According to lab measurements, NaMgF3 (perovskite, from fit of sigma, not sigma T, 833 to 1173 K) has an activation energy of ionic conduction of 1.51 eV.
According to lab measurements, SiO2 (amorphous, ions diffused into fused silica, for Li) has an activation energy of ionic conduction of 0.89 eV.
According to lab measurements, (ZrO2)0.92(Y2O3)0.08 (ceramic, total grain plus grain-boundary, microwave sintered 1450 C with 15 min dwell, density 5.70 g/cm3, for O) has an activation energy of ionic conduction of 0.93 eV.
According to lab measurements, CuTeCl (for Cu) has an activation energy of ionic conduction of 0.46 eV.
In the laboratory, RbBr (from fit of sigma, not sigma T, 873 to 954 K) shows an activation energy of ionic conduction of 2.03 eV.
According to lab measurements, SrBi2Ta1.9W0.1O9 (ceramic, intrinsic region, for O, 573 to 973 K) has an activation energy of ionic conduction of 1.96 eV.
In the laboratory, KCl (high-temperature range, from ln(sigma) vs 1/T, 773 to 998 K) shows an activation energy of ionic conduction of 2.0251 eV.
According to lab measurements, Ag3SBr (for Ag) has an activation energy of ionic conduction of 0.28 eV.
In the laboratory, Na3ZrScSiP2O12 (R-3c, NASICON, rhombohedral, for Na, 295 K) shows an activation energy of ionic conduction of 0.31 eV.
In the laboratory, KI (high-temperature range, from ln(sigma) vs 1/T, 723 to 948 K) shows an activation energy of ionic conduction of 1.6157 eV.
According to lab measurements, CuI (α, 675 to 875 K) has an activation energy of ionic conduction of 0.2 eV.
According to lab measurements, (ZrO2)0.88(CaO)0.12 (Fm-3m, fluorite, for O) has an activation energy of ionic conduction of 1.1 eV.
According to lab measurements, Li1.4Al0.4Ti1.6(PO4)3 (ceramic, NASICON-type, sol-gel synthesis, for Li) has an activation energy of ionic conduction of 0.29 eV.
In the laboratory, La0.45Pr0.45Sr0.1Ga0.8Mg0.2O2.85 (ceramic, cubic perovskite, from total electrical conductivity, for O) shows an activation energy of ionic conduction of 0.91 eV.
In the laboratory, Cu3CS2 (from ln(sigma T) plot, for Cu, 250 to 450 K) shows an activation energy of ionic conduction of 0.36 eV.
In the laboratory, Li1.3Ti1.7Al0.3(PO4)3 (ceramic, NASICON, total conductivity, apparent, approximate, non-Arrhenius, for Li, 473 to 673 K) shows an activation energy of ionic conduction of 0.2 eV.